Reported measurements

[experimental] ZnO: electron affinity = 3.7 eV